| formula | activation energy of ionic conduction [kcal/mol], experimental |
|---|---|
| (NH4)2SO4 (along b, 201 to 473 K) | 17.5 |
| NaAl11O17 (ceramic, beta-alumina, intragrain part, soda-rich with 6.2% Na2O, for Na, 300 to 573 K) | 3.88 |